In the laboratory, ScBr3 (vapour pressure above 1 atm) shows a melting point of 960 °C.